{"formula": "SiC", "source": "measured", "Debye temperature [°C]": 807}